Some typical values of the band gap are 1.6 eV for Cu2HgGeS4 and 2.15 eV for Na8Eu2(Ge2S6)2.